Measured properties

| compound | static permittivity, experimental |
|---|---|
| KNbO3 (mm2, eps11, clamped, along a) | 34 |
| (Bi0.5Na0.5)0.94Ba0.06TiO3 (ceramic, perovskite, poled ceramic, along poling axis, constant stress, along c) | 776 |
| (Bi0.5Na0.5)0.7(Bi0.5K0.5)0.3TiO3 (ceramic, poled, free, eps33, 0.2 wt% La2O3 added) | 1071 |
| TiO2 (P42/mnm, rutile, natural mineral sample, along c) | 170 |
| BaTi4O9 (ceramic, substrate, typical value) | 37 |
| Nd0.5Na0.5TiO3 (ceramic, at microwave frequency) | 98 |
| InP (F-43m, zincblende) | 12.3 |
| GaN (F-43m, zincblende) | 9.3 |
| Zr0.91Sn0.09TiO4 (ceramic, microwave frequency, hot forged) | 36 |
| MgO (ceramic, sintered magnesia, approximate value) | 8 |
| ZrO2 (approximate) | 23 |
| BaTiO3 (tetragonal, constant stress, poled multidomain, 90° domain size 14 um, along [111], 298 K) | 1962 |